compound, source, linear thermal expansion coefficient [10⁻⁶/K]
"BaNdCo2O6 (double perovskite, oxygen-deficient (O6-delta), wide-range average, may include chemical expansion, 353 to 1173 K)", experimental, 19.1
Cr3C2 (approximate), experimental, 11
"Nd0.6Sr0.4Fe0.8Co0.2O3 (perovskite, oxygen content 3-x, 373 to 973 K)", experimental, 13.2
"Fe0.813Al0.187 (10 wt% Al, well-annealed, provisional value, 1300 K)", experimental, 20.7
InAs (4 K), experimental, 0.00025
"KMn0.9Co0.1F3 (cubic, from smoothed lattice parameters, 249.4 K)", experimental, 16.4
"KCl (Fm-3m, rock-salt, 12 K)", experimental, 0.1
"Mg(OH)2 (brucite, in the basal plane, 273 to 373 K)", experimental, 11